Experimental results

As measured, W ((650) face, stepped vicinal surface, 2300 K) is found to have a work function of 5.02 eV.
As measured, Mo (Im-3m, (100) face, bcc) is found to have a work function of 4.53 eV.
As measured, Mo (Im-3m, (110) face, bcc, effective Richardson work function, 1600 to 1900 K) is found to have a work function of 4.9 eV.
Au ((111) face) was studied experimentally, and its work function equals 5.5 eV.